Values from experiment

Experiment gives NiSb (polycrystal, γ, for Sb, 1150 to 1373 K) a diffusion prefactor D0 of 1.84 cm²/s.